Laboratory data

YCa4O(BO3)3 (dielectric axis Y, parallel to b, along b, 293 K) | measured | thermal conductivity 2.3 W/(m K)
Bi0.87Sb0.13 (film) | measured | thermal conductivity 3.1 W/(m K)
Si0.8Ge0.2 (polycrystal, p-type, nanostructured bulk, 12 nm grains, spark plasma sintered, total, 1173 K) | measured | thermal conductivity 2 W/(m K)
Ba2Ti9O20 (ceramic, commercial substrate) | measured | thermal conductivity 2.1 W/(m K)